Q: What hyperfine field has been measured for V3O7 (magnetic V sites, extrapolated to 0 K, for V, 0 K)?
A: 204 kOe.

Q: What hyperfine field has been measured for GdNi2 (for Gd, 4.2 K)?
A: 120 kOe.

Task: give the experimental result for Cr1.996Fe0.004O3 (R-3c, corundum, for Fe, 77 K).
Answer: hyperfine field 440 kOe

Task: give the experimental result for Fe2O3 (α, Fe3+, for Fe, 78 K).
Answer: hyperfine field 525 kOe

Task: give the experimental result for FeV2O4 (tetragonally distorted spinel, tetrahedral A site, extrapolated to 0 K, for Fe, 0 K).
Answer: hyperfine field 86 kOe

Task: give the experimental result for Fe3O4 (magnetite, octahedral site, Fe2+, for Fe, 77 K).
Answer: hyperfine field 480 kOe

Task: give the experimental result for LuFeO3 (distorted perovskite, extrapolated to 0 K, for Fe, 0 K).
Answer: hyperfine field 545.5 kOe

Task: give the experimental result for Fe3B (saturation value, one of three Fe sites, for Fe).
Answer: hyperfine field 284 kOe

Task: give the experimental result for YBa2Cu3O6 (tetragonal, Cu(2) site, antiferromagnetic state, approximate value, for Cu, in the basal plane).
Answer: hyperfine field 80 kOe

Task: give the experimental result for CoFe2O4 (Fd-3m, inverse spinel, tetrahedral (A) site, for Fe, 90 K).
Answer: hyperfine field 510 kOe

Q: What hyperfine field has been measured for Fe3Si (Fm-3m, D0_3 (AlFe3 type), for Si, 1.4 K)?
A: 37 kOe.

Q: What hyperfine field has been measured for Fe16N2 (α'', Fe site, 1st neighbour of N, for Fe, 293 K)?
A: 288 kOe.